Laboratory data

composition, source, elastic constant C11 [GPa]
KCl (150 K), measured, 45.8
InAs, measured, 84.4
CaO, measured, 240
"Fe1.96Mg0.66Mn0.33Ca0.09Al1.96Si3O12 (garnet, 298 K)", measured, 306.7
Cu3Au, measured, 190.7
TiC, measured, 512
"Fe3O4 (Fd-3m, spinel, 298 K)", measured, 273
"KNbO3 (Pm-3m, cubic, high-temperature cubic phase)", measured, 255
"Zr (P63/mmc, hcp, 673 K)", measured, 125.7
"CoO (Fm-3m, rock salt)", measured, 261.2
"InSb (F-43m, zincblende, 300 K)", measured, 64.72
SiO2 (amorphous), measured, 78.5
"Al (adiabatic, 573 K)", measured, 94.1
"InP (zincblende, 300 K)", measured, 101.1
"NaF (Fm-3m, NaCl structure, adiabatic, 298 K)", measured, 97
"Bi (trigonal, 295 K)", measured, 63.7